Laboratory data

By experiment, one obtains for SnO2 (film, spin-coated film annealed at 200 C, as prepared) an ionisation energy of 8.14 eV.
Measurements on InP yield an ionisation energy of 5.75 eV.
By experiment, one obtains for GaAs ((100) face, MBE-grown surface) an ionisation energy of 5.6 eV.
Measurements on TiO2 (I41/amd, film, anatase, nanocrystalline coating, surface not cleaned in vacuum) yield an ionisation energy of 7.4 eV.